By experiment, one obtains for Sn (tetragonal, adiabatic, 378 K) an elastic constant C12 of 64 GPa.